## Fe (polycrystal, saturation flux density, purified iron sheet 99.95%)
Measured results
saturation magnetisation: 2.1 T

## Fe3N (ε, 298 K)
Measured results
saturation magnetisation: 1.4 T